- BaTiO3 (ceramic, eps33, along poling axis, along c): static permittivity (experimental) 1900
- RbTiOPO4 (along b): static permittivity (experimental) 15
- LiNbO3 (effective value for high-frequency thickness-mode transducer, along c): static permittivity (experimental) 29
- MgTiO3: static permittivity (experimental) 17
- Li2SO4(H2O) (component eps11, 298 K): static permittivity (experimental) 5.6
- Bi6Zn2Nb4O21 (ceramic, at microwave frequency): static permittivity (experimental) 76
- SrTiO3 (248 K): static permittivity (experimental) 380
- Al2O3 (ceramic, at 1 MHz, 99.5% Al2O3 ceramic): static permittivity (experimental) 9.8